{"formula": "GaAs (for Fe)", "source": "experimental", "activation energy of diffusion [eV]": 2.64}
{"formula": "In (below 155 C, for In)", "source": "experimental", "activation energy of diffusion [eV]": 0.77622}
{"formula": "LiNaSO4 (bcc, for K)", "source": "experimental", "activation energy of diffusion [eV]": 0.9}
{"formula": "Si (singly negative defect component, equilibrium, for Sb)", "source": "experimental", "activation energy of diffusion [eV]": 4.08}
{"formula": "Cu (for Cu)", "source": "experimental", "activation energy of diffusion [eV]": 2.1}
{"formula": "GaAs (for Mn, 1123 to 1373 K)", "source": "experimental", "activation energy of diffusion [eV]": 2.49}
{"formula": "Ag (for Pt, 923 to 1223 K)", "source": "experimental", "activation energy of diffusion [eV]": 2.47}
{"formula": "Na (for Na)", "source": "experimental", "activation energy of diffusion [eV]": 0.45532}
{"formula": "Si (for Ge, 1149 to 1661 K)", "source": "experimental", "activation energy of diffusion [eV]": 5.33}
{"formula": "V (Im-3m, bcc, for V, 1915 to 2115 K)", "source": "experimental", "activation energy of diffusion [eV]": 4.24}
{"formula": "Th0.937U0.063O2 (Fm-3m, fluorite, trace-irradiated, for Xe)", "source": "experimental", "activation energy of diffusion [eV]": 4.96}
{"formula": "Nb (Im-3m, bcc, for N)", "source": "experimental", "activation energy of diffusion [eV]": 1.6686}
{"formula": "GaAs (rapid thermal processing, Si film source with SiO2 cap, for Si, 1123 to 1323 K)", "source": "experimental", "activation energy of diffusion [eV]": 2.5}
{"formula": "Ta2O5 (amorphous, for O)", "source": "experimental", "activation energy of diffusion [eV]": 1.2}
{"formula": "Cu (for Zn)", "source": "experimental", "activation energy of diffusion [eV]": 1.9064}
{"formula": "CaF2 (for Ca)", "source": "experimental", "activation energy of diffusion [eV]": 3.8}
{"formula": "Ni64Zr36 (amorphous, for Au)", "source": "experimental", "activation energy of diffusion [eV]": 1.9}
{"formula": "CaAl2Si2O8 (anorthite, for O, 623 to 1073 K)", "source": "experimental", "activation energy of diffusion [eV]": 1.14}
{"formula": "NbC0.87 (for C, 1873 to 2373 K)", "source": "experimental", "activation energy of diffusion [eV]": 4.3}
{"formula": "GaAs (for Zn, 923 to 1273 K)", "source": "experimental", "activation energy of diffusion [eV]": 2.5}
{"formula": "Ge (for Pb)", "source": "experimental", "activation energy of diffusion [eV]": 3.6}
{"formula": "Si (interstitial, for Zn, 1373 to 1573 K)", "source": "experimental", "activation energy of diffusion [eV]": 0.4}
{"formula": "V (Im-3m, bcc, for V, 997 to 1915 K)", "source": "experimental", "activation energy of diffusion [eV]": 3.21}
{"formula": "SiC (for Si)", "source": "experimental", "activation energy of diffusion [eV]": 7.22}